Experiment gives K2La(NO3)5(H2O)2 (least principal value) a refractive index of 1.505.

Experiment gives ZnSe (at 2000 nm, 293 K) a refractive index of 2.445.

Experiment gives RbFe(SeO4)2(H2O)12 (at 670.8 nm, alum) a refractive index of 1.5047.

Experiments find that K2Cu(SO4)2(H2O)6 (at 656 nm, least principal value) has a refractive index of 1.4811.